formula, source, heat of fusion [kcal/mol]
SO3 (γ), experimental, 1.8
Sb2Te3 (R-3m), experimental, 24
Re (hexagonal close-packed), experimental, 7.9
GaAs, experimental, 23
Al2O3, experimental, 27
RbI, experimental, 5.3
NH3 (solid), experimental, 1.4
Na3AlF6, experimental, 27
HF (solid), experimental, 1.1
Pd, experimental, 3.9
Pb (fcc), experimental, 1.2
BeO (β), experimental, 16